## KH2AsO4 (tetragonal, along c, 122.2 K)
Experimental results
thermal conductivity: 0.0162 W/(cm K)

## MgO (ceramic, 99.5% pure, 98% dense, recommended values, 2000 K)
Experimental results
thermal conductivity: 0.085 W/(cm K)

## PbTe (Fm-3m, NaCl-type)
Experimental results
thermal conductivity: 0.017 W/(cm K)

## C (Fd-3m, diamond, type IIa, unirradiated, 320 K)
Experimental results
thermal conductivity: 19 W/(cm K)

## Zn (573 K)
Experimental results
thermal conductivity: 1.11 W/(cm K)

## Mo (Im-3m, bcc)
Experimental results
thermal conductivity: 1.424 W/(cm K)

## GaP (near-intrinsic, 300 K)
Experimental results
thermal conductivity: 0.77 W/(cm K)

## Ta (at least 99.9% pure, 1600 K)
Experimental results
thermal conductivity: 0.626 W/(cm K)